Mn3B2O6 by measurement -> magnetic order antiferromagnetic
Cr (low temperature) by measurement -> magnetic order antiferromagnetic
LaMnO3 (Pnma, orthorhombic perovskite, A-type) by measurement -> magnetic order antiferromagnetic
LaMnO3 (perovskite, undoped) by measurement -> magnetic order antiferromagnetic
NiF2 (rutile) by measurement -> magnetic order antiferromagnetic
UNi2 by measurement -> magnetic order ferromagnetic
BiFeO3 (G-type with long-range modulation and small canted moment) by measurement -> magnetic order antiferromagnetic
UPt3 (small-moment order, coexists with superconductivity) by measurement -> magnetic order antiferromagnetic